Values from experiment

composition, source, Pockels coefficient [pm/V]
"GaAs (F-43m, zincblende, r41, clamped, at 900-1080 nm)", measured, 1.2
"GaP (at 633 nm, r41, clamped (high frequency))", measured, -0.97
LiNbO3 (r42), measured, 32.6
"GaAs (at 1150 nm, r231 (r41), 298 K)", measured, 1.4
ZnTe, measured, 4.3
"CdSe (hexagonal, r13, clamped)", measured, 1.8
"ZnS (at 400 nm, cubic (-43m), r41, unclamped)", measured, 1.2
"CdS (at 630 nm, 6mm, r33, clamped)", measured, 2.4
"SiO2 (α-quartz, r41)", measured, 0.19
"NH4H2PO4 (at 546 nm, r63, clamped)", measured, 5.5
"LiNbO3 (at 630 nm, r33)", measured, 31
"InP (F-43m, at 1208 nm, zincblende, r41, clamped (constant strain))", measured, -1.54